- BeO (experimental atomization energy per formula unit): cohesive energy (lab-measured) 281 kcal/mol
- Hg (solid, at 298.15 K or the melting point, whichever is lower): cohesive energy (lab-measured) 16 kcal/mol
- CaO (six-coordinate structure): cohesive energy (lab-measured) 254 kcal/mol
- Bi (heat of sublimation, 298 K): cohesive energy (lab-measured) 47.8 kcal/mol
- Ag (298 K): cohesive energy (lab-measured) 68.4 kcal/mol
- Ag (enthalpy of atomization at 300 K, 300 K): cohesive energy (lab-measured) 68 kcal/mol
- S (enthalpy of atomisation at 298 K, 298 K): cohesive energy (lab-measured) 66.29 kcal/mol
- Tl (enthalpy of atomization at 300 K, 300 K): cohesive energy (lab-measured) 43 kcal/mol